Reported measurements

Ba(OH)2(H2O) (γ (monoclinic)) | experimental | unit cell a = 7.049 Å, b = 4.184 Å, c = 6.333 Å
Ru0.398Rh0.602 (ε, annealed at 950 °C) | experimental | unit cell a = 2.712 Å, c = 4.336 Å